Reported measurements

## SrF2
Experimental results
static permittivity: 6.2

## AlSb (F-43m, zincblende, 300 K)
Experimental results
static permittivity: 11.21

## Mg1.95Ni0.05SiO4 (Pnma, ceramic, olivine, microwave frequency, 94.8% dense)
Experimental results
static permittivity: 6.61

## LiNbO3 (R3c, congruent composition, constant stress (unclamped), along c)
Experimental results
static permittivity: 30

## Bi0.95Sm0.05NbO4 (ceramic, at 7.2 GHz)
Experimental results
static permittivity: 44.4

## CsNO3 (at 500 kHz, in the basal plane, 298 K)
Experimental results
static permittivity: 9.4

## CdS (P63mc, wurtzite)
Experimental results
static permittivity: 8.9

## Ca(Al0.5Nb0.5)O3 (ceramic, perovskite, microwave frequency)
Experimental results
static permittivity: 25